Measured properties

[experimental] Ta3B4 (Ta3B4 type): unit cell = a = 3.29 Å, b = 14 Å, c = 3.13 Å
[experimental] Na2CeO3 (β, Li2SnO3 type, pseudo-hexagonal cell of monoclinic structure): unit cell = a = 3.448 Å, c = 16.49 Å
[experimental] Ca8.25Na1.5Al6O18 (monoclinic): unit cell = a = 10.877 Å, b = 10.854 Å, c = 15.135 Å
[experimental] Li3GaAs2 (tetragonal): unit cell = a = 11.94 Å, c = 12.13 Å
[experimental] YIr1.1Sn3.1 (cubic, approximate composition): unit cell = a = 13.773 Å
[experimental] Ce2Zr2O7 (Fd-3m, pyrochlore): unit cell = a = 10.713 Å
[experimental] UPb (I41/amd, powder, tetragonal, related to α-ThSi2, pseudocell; true cell has doubled c): unit cell = a = 4.579 Å, c = 5.259 Å
[experimental] B4C (R-3m, B4C type): unit cell = a = 5.6 Å, c = 12.12 Å
[experimental] Co2ZnO4 (spinel): unit cell = a = 8.124 Å
[experimental] FeU3O10 (powder, hexagonal pseudo-cell, not true cell): unit cell = a = 3.76 Å, c = 4.03 Å
[experimental] Pb46Bi54S127 (cannizzarite): unit cell = a = 189.8 Å, b = 4.09 Å, c = 74.06 Å
[experimental] Fe3Si2O8 (laihunite, unique axis a, alpha 90.87 deg): unit cell = a = 4.81 Å, b = 10.21 Å, c = 5.81 Å
[experimental] Rb2KC60 (fcc, sample 1 of 2, same nominal composition): unit cell = a = 14.336 Å
[experimental] Cs2(UO2)2(V2O8): unit cell = a = 10.51 Å, b = 8.45 Å, c = 7.32 Å
[experimental] Li2CuFe(CN)6 (perovskite): unit cell = a = 10 Å
[experimental] NiS (P63/mmc, NiAs type, high-temperature form): unit cell = a = 3.43 Å, c = 5.34 Å
[experimental] Sm0.5Zr0.5Fe10Si2 (I4/mmm, powder, ThMn12 type, nominal composition): unit cell = a = 8.375 Å, c = 4.735 Å
[experimental] Bi6Te2O13 (pingguite): unit cell = a = 5.689 Å, b = 10.791 Å, c = 5.308 Å
[experimental] PbS (film, nanostructured film, 423 K): unit cell = a = 5.964 Å
[experimental] Ni3Pb2S2 (rhombohedral (shandite)): unit cell = a = 5.595 Å
[experimental] Th0.23Pd0.77 (P63/mmc, powder, D0_24 (TiNi3 type)): unit cell = a = 5.851 Å, c = 9.657 Å
[experimental] Bi1.6Mn1.2Nb1.2O7 (Fd-3m, pyrochlore): unit cell = a = 10.476 Å
[experimental] ErBa2Cu3O6.16 (tetragonal, annealed under vacuum at 450 C): unit cell = a = 3.854 Å, c = 11.796 Å
[experimental] Bi4Te3 (R-3m, laitakarite type): unit cell = a = 4.43 Å, c = 41.87 Å